{"formula": "MoB (α)", "source": "lab-measured", "unit cell": "a = 3.1 Å, c = 16.95 Å"}
{"formula": "Zr (P63/mmc, alpha, hcp)", "source": "lab-measured", "unit cell": "a = 3.23 Å, c = 5.15 Å"}
{"formula": "Al13Co4 (τ3, primitive monoclinic)", "source": "lab-measured", "unit cell": "a = 64 Å, b = 8.1 Å, c = 52 Å"}
{"formula": "Ba2In2O5 (brownmillerite)", "source": "lab-measured", "unit cell": "a = 16.72 Å, b = 6.08 Å, c = 5.96 Å"}
{"formula": "Li2S (Fm-3m, fluorite)", "source": "lab-measured", "unit cell": "a = 5.72 Å"}
{"formula": "Ba6Ni5O15 (R32)", "source": "lab-measured", "unit cell": "a = 9.89 Å, c = 12.87 Å"}
{"formula": "NiTi (B19')", "source": "lab-measured", "unit cell": "b = 4.11 Å"}
{"formula": "(Mg0.53Ni0.47)2(Ge0.47Si0.53)O4 (Fd-3m, spinel)", "source": "lab-measured", "unit cell": "a = 8.16 Å"}
{"formula": "Na(NH3)2.2C16.5 (stage 1 intercalation compound, c-axis layer repeat distance)", "source": "lab-measured", "unit cell": "c = 6.64 Å"}
{"formula": "Cs3Ru2Cl9 (hexagonal, K3W2Cl9-related)", "source": "lab-measured", "unit cell": "a = 7.22 Å, c = 17.58 Å"}
{"formula": "Ni3Ta (polycrystal, tetragonal, phase within multiphase Ni-Al-Ta alloy, dissolves about 2-3 at.% Al)", "source": "lab-measured", "unit cell": "c = 7.39 Å"}
{"formula": "CoAl2O4 (Fd-3m, polycrystal, spinel)", "source": "lab-measured", "unit cell": "a = 8.1 Å"}
{"formula": "NH4MnF3 (powder)", "source": "lab-measured", "unit cell": "a = 4.24 Å"}
{"formula": "ZnO (P63mc, film, wurtzite, doped with about 2.7 at.% Tb, sputtered, annealed at 600 C in Ar)", "source": "lab-measured", "unit cell": "a = 3.23 Å"}
{"formula": "Cu2SnTe3 (tetragonal)", "source": "lab-measured", "unit cell": "a = 6.05 Å, c = 12.11 Å"}
{"formula": "Tl4(CO3)(Pt(CN)4) (tetragonal)", "source": "lab-measured", "unit cell": "a = 14.01 Å, c = 6.48 Å"}